KAlSi3O8 (sanidine, 298 K) | experimental | formation enthalpy -3793 kJ/mol
UB2 (298 K) | experimental | formation enthalpy -161.5 kJ/mol
CsBr (298 K) | experimental | formation enthalpy -400 kJ/mol
C60 (fullerene-C60, 298 K) | experimental | formation enthalpy 2327 kJ/mol
CuSe (β, 298 K) | experimental | formation enthalpy -36.8 kJ/mol
ThOI2 (298 K) | experimental | formation enthalpy -955 kJ/mol
CdCl2(H2O)2.5 | experimental | formation enthalpy -1132.7 kJ/mol
UO2 (298 K) | experimental | formation enthalpy -1100 kJ/mol
RbH (Fm-3m, NaCl type, 298 K) | experimental | formation enthalpy -47.4 kJ/mol
ZrO2 (P21/c, monoclinic, 298 K) | experimental | formation enthalpy -1094 kJ/mol
MgSO4(H2O)1 (monoclinic, 298 K) | experimental | formation enthalpy -1610 kJ/mol
Cd(OH)2 (precipitate, 298 K) | experimental | formation enthalpy -560.7 kJ/mol